Measured properties

By experiment, one obtains for KC8 (conductivity, first-stage graphite intercalation compound, along c) a resistivity of 515 μΩ cm.